Reported measurements

In the laboratory, FeZn7 (δ1, 20 g load, layer in galvanised coating) shows a microindentation hardness of 454 kgf/mm².

According to lab measurements, NbSi2 (100 g load, 293 K) has a microindentation hardness of 700 kgf/mm².